Measured properties

Experiment gives SiO2 (high quartz, high-temperature phase) a shear modulus of 41.5 GPa.
Experiments find that Cu (along [111]) has a shear modulus of 31 GPa.
Experiment gives Al (treated as isotropic solid) a shear modulus of 26.5 GPa.
Experiments find that SiC (β, cubic) has a shear modulus of 168.3 GPa.
Experiment gives Cu (along [111]) a shear modulus of 30.41 GPa.
Experiments find that CoSb3 (Im-3, skutterudite, 95% dense, 298 K) has a shear modulus of 57 GPa.
Experiment gives CaF2 (Fm-3m, fluorite, Hill average from single-crystal constants, 293 K) a shear modulus of 42.64 GPa.
Experiments find that CsI (Pm-3m, CsCl type, Hill average of measured single-crystal constants, 298 K) has a shear modulus of 7.24 GPa.
Experiment gives Ti (hcp) a shear modulus of 44 GPa.
Experiment gives MgO (periclase, Hill average from single-crystal moduli, 298 K) a shear modulus of 131.1 GPa.
Experiments find that Cr (Im-3m, polycrystal, bcc) has a shear modulus of 115 GPa.
Experiment gives CdS (P63mc, greenockite, constant electric field, 298 K) a shear modulus of 17.1 GPa.
Experiment gives KF (Fm-3m, rock salt, Hill average of single-crystal constants, 300 K) a shear modulus of 16.41 GPa.
Experiments find that Ni (approximate) has a shear modulus of 78 GPa.
Experiments find that Al (isotropic-solid value) has a shear modulus of 26.5 GPa.
Experiment gives Tl (hexagonal) a shear modulus of 2.8 GPa.
Experiment gives Mg65Cu25Y10 (amorphous) a shear modulus of 18.9 GPa.
Experiment gives Si (derived from measured elastic constants, along [111]) a shear modulus of 57.5 GPa.
Experiments find that MgO (periclase, 298 K) has a shear modulus of 130.8 GPa.
Experiments find that ZnS (polycrystal, cubic, 293 K) has a shear modulus of 33 GPa.
Experiments find that W (cubic, 298 K) has a shear modulus of 160.1 GPa.
Experiment gives KCl (polycrystal, 298 K) a shear modulus of 9.6 GPa.
Experiment gives Ni (Fm-3m, polycrystal, fcc, commercial purity) a shear modulus of 76 GPa.
Experiment gives Cs (bcc) a shear modulus of 0.65 GPa.